Laboratory data

Ge (acceptor, ionization energy, for In) by measurement -> defect level above the valence band 12 meV